- Pt0.697Ir0.303 (composition converted from wt%): melting point (lab-measured) 1885 °C
- Cd2Na: melting point (lab-measured) 385 °C
- FeGa3 (incongruent): melting point (lab-measured) 834 °C
- Nb3Si: melting point (lab-measured) 1945 °C
- Ag0.8Pd0.2 (solidus): melting point (lab-measured) 1070 °C
- ThCl4: melting point (lab-measured) 769 °C
- CeAl4 (incongruent): melting point (lab-measured) 1243 °C
- MnAl4 (incongruent): melting point (lab-measured) 923 °C
- Rh: melting point (lab-measured) 1968 °C
- CsCl: melting point (lab-measured) 629 °C
- VC: melting point (lab-measured) 2650 °C
- Li2SiO3 (orthorhombic): melting point (lab-measured) 1202 °C
- BiF3: melting point (lab-measured) 725 °C
- H2SO4(H2O)2: melting point (lab-measured) -39.5 °C
- W5Si3: melting point (lab-measured) 2350 °C
- ThO2: melting point (lab-measured) 3300 °C
- AlI3: melting point (lab-measured) 179.5 °C
- NaAlH4: melting point (lab-measured) 185 °C
- Cu2S: melting point (lab-measured) 1140 °C
- Lu: melting point (lab-measured) 1650 °C
- Mg2P2O7: melting point (lab-measured) 1380 °C
- Au0.85Ni0.15 (95 wt% Au, 5 wt% Ni contact alloy, average value): melting point (lab-measured) 1010 °C
- As2O3 (claudetite): melting point (lab-measured) 315 °C
- CuInSe2 (congruent): melting point (lab-measured) 994 °C
- SrB2O4: melting point (lab-measured) 1100 °C
- AgZn (Im-3m, β, A2 bcc, midpoint of solidification range): melting point (lab-measured) 690 °C
- LuB4 (tetragonal): melting point (lab-measured) 2600 °C
- BiCl3: melting point (lab-measured) 232.5 °C
- SiB6 (approximate): melting point (lab-measured) 1950 °C
- Cu3As (hexagonal): melting point (lab-measured) 830 °C
- CdTe (F-43m, zincblende): melting point (lab-measured) 1090 °C
- Li2SiS3 (equilibrium orthorhombic, congruent): melting point (lab-measured) 745 °C